Reported measurements

| compound | diffusion prefactor D0 [cm²/s], measured |
|---|---|
| Se (polycrystal, for Sb, 323 to 423 K) | 2.8e-08 |
| Ta (polycrystal, for S, 1970 to 2110 K) | 0.01 |
| Sn (for Sn, along c, 451 to 495 K) | 8.2 |
| Au (for Ni, 975 to 1261 K) | 0.034 |
| Si (intrinsic doping conditions, for B) | 0.76 |
| Fe (γ, volume diffusion, dilute, for H) | 0.011 |
| Zn (hcp, self-diffusion, for Zn, in the basal plane) | 0.58 |
| InP (for In, 1167 to 1193 K) | 100000 |
| Ni0.8701Mo0.1299 (for Co, 1323 to 1523 K) | 0.086 |
| Fe (α, low hydrogen concentration, for H) | 0.000335 |
| PbCl2 (powder, pressed powder, for Pb, 453 to 543 K) | 120 |
| Co0.95Mn0.05 (interdiffusion, ferromagnetic, 1133 K to Tc, for Co-Mn) | 7.79 |
| CdTe (for Cl, 793 to 1073 K) | 0.071 |
| Fe (Im-3m, α, triply zone-refined iron; break in slope at 50 °C, for H) | 0.0023 |
| Cu (for Sn, 1010 to 1320 K) | 0.842 |
| GaP (for Cr, 1173 to 1403 K) | 0.00062 |
| GaSb (for Cd, 913 to 1073 K) | 1.5e-06 |
| La (polycrystal, β, for La, 933 to 1113 K) | 1.5 |
| UO2 (Fm-3m, fluorite, nominally stoichiometric, fit to pooled experimental data, for O) | 0.335 |
| Fe3O4 (magnetite, mean composition Fe2.993O4, in argon with water vapour, for Fe, 1072 to 1260 K) | 5.2 |
| Sn (for Sn, in the basal plane, 425 to 500 K) | 21 |
| Ti (β, single-exponential fit, approximate, for Ti, 1173 to 1813 K) | 0.0016 |
| Nb (for Co, 1580 to 1920 K) | 0.11 |
| Nb (Im-3m, bcc, dilute H, below 250 K, for H) | 9e-05 |